Measured properties

Experiments find that HoMn2 (Fd-3m, C15, for Mn, 1.4 K) has a hyperfine field of 24 kOe.
Experiments find that Ba2FeMoO6 (polycrystal, cubic double perovskite, Fe neighbouring mis-site defect, annealed 1300 C, for Fe, 10 K) has a hyperfine field of 489 kOe.
Experiment gives Fe2(SO4)3 (monoclinic, Fe(2) site, for Fe, 4.2 K) a hyperfine field of 556 kOe.
Experiments find that Fe5Si3 (Fe(II) site, for Fe, 85 K) has a hyperfine field of 130 kOe.
Experiment gives FeOOH (α, for Fe, 80 K) a hyperfine field of 500 kOe.
Experiments find that Y2Co14B (site 16k2, for Co, 4.2 K) has a hyperfine field of 164.3 kOe.
Experiment gives Fe2B (I4/mcm, C16, for B) a hyperfine field of 28.2 kOe.
Experiment gives Cd0.4Fe2.6O4 (Fd-3m, polycrystal, spinel, B (octahedral) site, for Fe, 298 K) a hyperfine field of 425 kOe.
Experiment gives Pt0.03Ni0.97 (for Pt) a hyperfine field of 360 kOe.
Experiments find that EuCO3 (151Eu, Eu2+, for Eu, 0.054 K) has a hyperfine field of 319 kOe.
Experiments find that LuFeO3 (for Fe) has a hyperfine field of 545 kOe.
Experiment gives Y0.9Ca0.1Fe0.9Sn0.1O3 (perovskite, transferred field at Sn, for Sn, 85 K) a hyperfine field of 170 kOe.